{"formula": "PbCl2 (shortest of several unequal bonds, for Pb-Cl)", "source": "measured", "bond length [Å]": 2.86}
{"formula": "Y2O3 (Ia-3, cubic, mean of 6 Y-O in first shell, for Y-O)", "source": "measured", "bond length [Å]": 2.28}
{"formula": "Na2Zn3(Re6Se8(CN)6)2(H2O)24 (mean distance, for Zn-N)", "source": "measured", "bond length [Å]": 1.946}
{"formula": "NiS (hR6, shortest Ni-Ni distance, for Ni-Ni)", "source": "measured", "bond length [Å]": 2.53}
{"formula": "Co(OH)2 (α, for Co-O)", "source": "measured", "bond length [Å]": 2.1}
{"formula": "Ge2Sb2Te5 (metastable cubic, for Sb-Te)", "source": "measured", "bond length [Å]": 2.94}
{"formula": "CuInSe2 (I-42d, chalcopyrite, for Cu-Se)", "source": "measured", "bond length [Å]": 2.424}
{"formula": "UGa2 (P6/mmm, AlB2 type, for U-Ga, 298 K)", "source": "measured", "bond length [Å]": 3.15}
{"formula": "Te4O9 (Te(VI) site, octahedral, shorter of two distances, for Te-O)", "source": "measured", "bond length [Å]": 1.903}
{"formula": "TiBr4 (intramolecular bond in molecular crystal, for Ti-Br)", "source": "measured", "bond length [Å]": 2.29}
{"formula": "Mg (for Mg-Mg)", "source": "measured", "bond length [Å]": 3.196}
{"formula": "CsF (Fm-3m, NaCl structure, half the experimental lattice constant, for Cs-F)", "source": "measured", "bond length [Å]": 3.01}
{"formula": "Nd0.5Sr0.5MnO3 (charge-ordered phase, short bond, for Mn-O, along [110], 10 K)", "source": "measured", "bond length [Å]": 1.921}
{"formula": "NiBr2 (Wechselstruktur (alternating CdCl2/CdI2 layer stacking), for Ni-Br)", "source": "measured", "bond length [Å]": 2.57}
{"formula": "UAl4 (oI20, for Al-Al)", "source": "measured", "bond length [Å]": 2.56}
{"formula": "NiAs2 (r, pararammelsbergite type, average of six bonds, for Ni-As, 298 K)", "source": "measured", "bond length [Å]": 2.379}
{"formula": "BaO2 (for O-O)", "source": "measured", "bond length [Å]": 1.49}
{"formula": "LaMgAl11O19 (P63/mmc, magnetoplumbite, mean, distorted octahedral 12k site, for Al-O)", "source": "measured", "bond length [Å]": 1.9}
{"formula": "Ag3AsS3 (proustite, for As-S)", "source": "measured", "bond length [Å]": 2.25}
{"formula": "Y2Ti2O7 (Fd-3m, cubic, mean of 8 Y-O in first shell, for Y-O)", "source": "measured", "bond length [Å]": 2.43}
{"formula": "Hf6Fe16Si7 (Fm-3m, powder, Mg6Cu16Si7 type, for Fe-Fe)", "source": "measured", "bond length [Å]": 2.51}
{"formula": "Na7Zr6F31 (average Zr-F, eight-coordinate Zr, for Zr-F)", "source": "measured", "bond length [Å]": 2.113}
{"formula": "LiBO2 (γ, mean over BO4 tetrahedra, for B-O)", "source": "measured", "bond length [Å]": 1.483}
{"formula": "AlCl3 (for Al-Cl)", "source": "measured", "bond length [Å]": 2.31}